composition	thermal conductivity (measured) [W/(m K)]
Al2O3 (sapphire, Ti-doped laser crystal)	33
Al2O3 (ceramic, 1273 K)	5.815
SiC (ceramic, α, sintered with C and B additives, 98.1% dense, 773.15 K)	55
Zn4Sb3 (R-3c, β, 298 K)	0.9
Al2O3 (ceramic, α, 99.5% Al2O3 ceramic)	37
Al2O3 (sapphire)	27.5
Nd (polycrystal, 200 K)	17
BeO (P63mc, ceramic, wurtzite)	285
Ag2Se (β, total, 298 K)	1.1
FeSi2 (polycrystal, 1000 K)	3.7
Al2O3 (ceramic, 3-7% porosity, 293 K)	28.8
Si3N4 (ceramic, sintered 1900 °C, annealed 1600 °C, MgSiN2 + Y2O3 additives, 298 K)	117
Ni (673 K)	64
ZnSe (298 K)	17
Ge (298 K)	61.4
Al (823 K)	205.2
Pb (273 to 373 K)	34.309
SiO2 (amorphous, fused quartz, 298 K)	1.46
CaF2 (Fm-3m, fluorite, 298 K)	10.1
Al2O3	30.1
Si (300 K)	139
Y3Al5O12 (Ia-3d, garnet, Nd-doped, about 1 at.%, 473 K)	6.7
Cu (at 0 or 20 °C)	394
BN (monolayer, h-BN, monolayer, uncertainty 340, in the basal plane, 298 K)	751